Measured properties

Fe2SiO4 (fayalite, 298 K) by measurement -> heat capacity 32 cal/(mol K)
Pr by measurement -> heat capacity 6.5 cal/(mol K)
UN (Fm-3m, NaCl type, 298 K) by measurement -> heat capacity 11 cal/(mol K)
C (Fd-3m, diamond, 298.15 K) by measurement -> heat capacity 1.4 cal/(mol K)
Sr (298 K) by measurement -> heat capacity 6.4 cal/(mol K)
Na2Si2O5 (amorphous, glass, analysed composition 1.0061Na2O-1.9937SiO2, 298.15 K) by measurement -> heat capacity 38 cal/(mol K)
Cs2Cr2O7 (298 K) by measurement -> heat capacity 55 cal/(mol K)
Al2(SO4)3(H2O)18 (mean over range, 288 to 325 K) by measurement -> heat capacity 235 cal/(mol K)
U (α, 298.16 K) by measurement -> heat capacity 6.6 cal/(mol K)
Na2SO4 (298 K) by measurement -> heat capacity 30 cal/(mol K)
TiO2 (P42/mnm, rutile, 298 K) by measurement -> heat capacity 13 cal/(mol K)
Ce (Fm-3m, γ, fcc) by measurement -> heat capacity 6.5 cal/(mol K)